Laboratory data

TiO2 (I41/amd, anatase, shorter Ti-O bond, for Ti-O) | measured | bond length 1.934 Å
CoS (P63/mmc, NiAs type, for Co-Co) | measured | bond length 2.6 Å